Experimental results

compound	linear thermal expansion coefficient (lab-measured) [10⁻⁶/K]
Fe (approximate, 293 K)	12
Al2O3 (sapphire, 293 to 723 K)	7.6
ScB2 (along a, 293 to 873 K)	6.8
Zr (Hf content below 0.01%, along c, 293 K)	6.4